Pr2O3 (1s, for O) | measured | core-level binding energy 528.7 eV